Reported measurements

Zn4Sb3 (lattice part, 700 K) was studied experimentally, and its thermal conductivity equals 0.5 W/(m K).